Experimental results

Task: give the experimental result for NaI.
Answer: bulk modulus 15.1 GPa

Q: What bulk modulus has been measured for RbI (Fm-3m, rock salt, adiabatic, 300 K)?
A: 10.77 GPa.

Q: What bulk modulus has been measured for CaMgSiO4 (monticellite, 300 K)?
A: 113 GPa.

Task: give the experimental result for SmS (Fm-3m, polycrystal, NaCl type).
Answer: bulk modulus 50.33 GPa

Task: give the experimental result for CaSO4(H2O)2 (gypsum).
Answer: bulk modulus 42 GPa

Task: give the experimental result for Sn3Ce.
Answer: bulk modulus 55 GPa

Q: What bulk modulus has been measured for InSb?
A: 46.9 GPa.

Task: give the experimental result for Nb2AlC.
Answer: bulk modulus 209 GPa